- Mn2O3 (Pbca, orthorhombically distorted bixbyite, average around Mn(2) site, for Mn-O): bond length (experimental) 2 Å
- UO2 (Fm-3m, fluorite, approximate, for U-O): bond length (experimental) 2.4 Å
- CaP4O11 (P21/c, mean over six-coordinated Ca sites, for Ca-O): bond length (experimental) 2.3 Å
- BaSi2 (orthorhombic, average within Si4 clusters, for Si-Si): bond length (experimental) 2.4 Å
- Li0.27Ni0.73O (mean for Ni(1) octahedron, for Ni-O): bond length (experimental) 2.1 Å
- NaBeAs (P63/mmc, Ni2In type, for Be-As): bond length (experimental) 2.2 Å
- ZnO (tetrahedrally coordinated structure, for Zn-O): bond length (experimental) 2 Å
- NdBa2Cu3O6.85 (Pmmm, orthorhombic, Nd-O(2), for Nd-O): bond length (experimental) 2.4 Å
- Lu (P63/mmc, α, hcp (Mg type), mean over the 12 near neighbours, for Lu-Lu, 298 K): bond length (experimental) 3.5 Å
- Ni2SiO4 (Pnma, olivine, mean over the M2 octahedron, for Ni-O): bond length (experimental) 2.1 Å
- Li4GeO4 (orthorhombic, mean over smaller, more regular LiO4 tetrahedron, for Li-O): bond length (experimental) 1.9 Å
- Yb2Si2O7 (mean over SiO4 tetrahedra, for Si-O): bond length (experimental) 1.6 Å
- Nd2CuO4 (T', for Cu-O): bond length (experimental) 2 Å
- Ni21Sn2P6 (Fm-3m, C6Cr23 type, Ni1-Ni1, shortest Ni-Ni distance, for Ni-Ni): bond length (experimental) 2.4 Å
- Tl4PbTe3 (tetragonal, apical, octahedral Pb site, for Pb-Te): bond length (experimental) 3.3 Å
- LaCrO3 (perovskite, Cr-O2, longer, for Cr-O): bond length (experimental) 2 Å
- RbMnCl3(H2O)2 (P-1, β, for Mn-O): bond length (experimental) 2.2 Å
- TlSe (I4/mcm, TlSe type, fourfold-coordinated Tl(1) site, for Tl-Se): bond length (experimental) 2.7 Å
- CaSO4(H2O)2 (C2/c, gypsum, for S-O): bond length (experimental) 1.5 Å
- PuO2 (Fm-3m, CaF2 type, for Pu-O): bond length (experimental) 2.3 Å
- Cd(PO3)2 (Pbca, α, mean over 6-coordinate Cd site, for Cd-O): bond length (experimental) 2.3 Å
- YBa2Cu3O6.96 (Pmmm, powder, orthorhombic, Y-O3 bond, for Y-O, 120 K): bond length (experimental) 2.4 Å
- PdSe2 (distorted pyrite type, oP12, shortest of three Pd-Se distances, for Pd-Se): bond length (experimental) 2.4 Å
- Co2SiO4 (Fd-3m, spinel (γ), average over polyhedra, for Co-O, 298 K): bond length (experimental) 2.1 Å